Values from experiment

In the laboratory, Mo2BC (Mo2BC type (oC16)) shows a unit cell of a = 3.086 Å, b = 17.35 Å, c = 3.074 Å.
According to lab measurements, Ba(Fe0.5Mo0.5)O3 (Fm-3m, (NH4)3FeF6 type ordered perovskite) has a unit cell of a = 8.08 Å.